Values from experiment

Ti0.615V0.385 (bcc) by measurement -> density 5.044 g/cm³